Measured properties

[measured] Al2O3 (ceramic, single-phase, 35 um grains, density 3.85 g/cm3): Vickers hardness = 2183 kgf/mm²
[measured] Ti2ZrHf0.5VNb0.5 (polycrystal, bcc, as-cast, 298 K): Vickers hardness = 323 kgf/mm²